{"formula": "Mo2Zr (incongruent)", "source": "measured", "melting point [°C]": 1890}
{"formula": "Y3Fe5O12 (Ia-3d, garnet, in air)", "source": "measured", "melting point [°C]": 1555}
{"formula": "Ru2Ge3 (approximate)", "source": "measured", "melting point [°C]": 1500}
{"formula": "NdAlO3", "source": "measured", "melting point [°C]": 2070}
{"formula": "Al15Fe3Si2 (α, hexagonal)", "source": "measured", "melting point [°C]": 860}
{"formula": "KSCN", "source": "measured", "melting point [°C]": 175.1}
{"formula": "Li2ZnGe (cubic, congruent)", "source": "measured", "melting point [°C]": 785}
{"formula": "Tl8GeTe5", "source": "measured", "melting point [°C]": 480}
{"formula": "Pt0.779Rh0.221 (13 wt% Rh)", "source": "measured", "melting point [°C]": 1860}
{"formula": "Ti8Al22Fe3 (Pm-3m, T3, Cu3Au type, congruent, approximate composition)", "source": "measured", "melting point [°C]": 1330}
{"formula": "RbH2(NO3)3", "source": "measured", "melting point [°C]": 45}
{"formula": "Fe3(PO4)2", "source": "measured", "melting point [°C]": 1115}